Tl3VS4 (cubic, 298 K) | measured | density 6.22 g/cm³
La2Mo7O24(H2O)10 | measured | density 3.344 g/cm³
Mg3Si4O10(OH)2 (talc, given as specific gravity) | measured | density 2.8 g/cm³
Nd3AlSi5ON10 (tetragonal, calculated from X-ray cell) | measured | density 5.086 g/cm³